Reported measurements

| compound | isomer shift [mm/s], lab-measured |
|---|---|
| RuO2 (99Ru, relative to Ru metal, for Ru) | -0.25 |
| SnBr2(H2O)2 (against SnO2, for Sn, 80 K) | 3.74 |